Laboratory data

According to lab measurements, Li5Sn2 (relative to BaSnO3, 6c site, for Sn, 298 K) has an isomer shift of 2 mm/s.

In the laboratory, Fe5HO8(H2O)4 (ferrihydrite, centre shift vs Fe, octahedral Fe3+, distribution fit, for Fe, 298 K) shows an isomer shift of 0.35 mm/s.

According to lab measurements, Fe3O4 (Fd-3m, magnetite, tetrahedral A site, relative to stainless steel, for Fe, 300 K) has an isomer shift of 0.45 mm/s.

In the laboratory, ICl (relative to ZnTe, 129I centre shift, for I) shows an isomer shift of 1.7 mm/s.

In the laboratory, FeCl2(H2O)4 (against 310 stainless steel, for Fe, 298 K) shows an isomer shift of 1.3 mm/s.

In the laboratory, NiFeF5(H2O)2 (Fe3+ site, relative to metallic iron at RT, for Fe, 77 K) shows an isomer shift of 0.58 mm/s.

According to lab measurements, BaRuO4(H2O) (relative to ruthenium metal, for Ru) has an isomer shift of 0.38 mm/s.

According to lab measurements, Fe4(Fe(CN)6)3 (Prussian blue, high-spin Fe3+ site, relative to iron metal at room temperature, for Fe, 77 K) has an isomer shift of 0.49 mm/s.

According to lab measurements, Li4.25Ti4.75Fe0.25O12 (powder, spinel, relative to alpha-Fe, Fe(III) tetrahedral site, for Fe, 298 K) has an isomer shift of 0.22 mm/s.

According to lab measurements, FeOOH (Pnma, goethite, relative to Fe metal, for Fe, 77 K) has an isomer shift of 0.48 mm/s.

In the laboratory, Li0.61Ti0.29Fe2.07O4 (powder, spinel, relative to alpha-Fe at 298 K, tetrahedral A site, for Fe, 298 K) shows an isomer shift of 0.23 mm/s.

In the laboratory, CuFeS2 (I-42d, powder, chalcopyrite, relative to alpha-Fe, for Fe, 298 K) shows an isomer shift of 0.28 mm/s.

In the laboratory, Sr2FeMoO6 (polycrystal, tetragonal double perovskite, against metallic iron; second component, partly disordered, annealed 1100 C, for Fe, 10 K) shows an isomer shift of 0.59 mm/s.

In the laboratory, SnF2 (powder, relative to CaSnO3 at room temperature, for Sn, 85 K) shows an isomer shift of 3.5 mm/s.

According to lab measurements, FeN0.102 (Fm-3m, austenite, vs alpha-Fe at room temperature; Fe with N only in second shell (ordered-model fit), for Fe) has an isomer shift of 0.02 mm/s.

In the laboratory, Fe3O4 (against chromium source; Fe(III), for Fe, 85 K) shows an isomer shift of 0.6 mm/s.